## KH2PO4 (at 1064 nm, in the basal plane)
Lab-measured results
refractive index: 1.5